Experimental results

Experiments find that Mg has a Poisson's ratio of 0.332.
Experiment gives Al (quasi-isotropic, 298 K) a Poisson's ratio of 0.3456.
Experiments find that W (wire) has a Poisson's ratio of 0.28.
Experiments find that ZnO (polycrystal, hexagonal, 293 K) has a Poisson's ratio of 0.358.
Experiment gives Cu (220 K) a Poisson's ratio of 0.342.
Experiments find that Al2O3 (α (sapphire)) has a Poisson's ratio of 0.29.
Experiments find that SiC (ceramic, sintered, bulk density 3140 kg/m3) has a Poisson's ratio of 0.15.
Experiments find that MgO (-S12/S11, from single-crystal elastic constants, along [100], 298 K) has a Poisson's ratio of 0.23.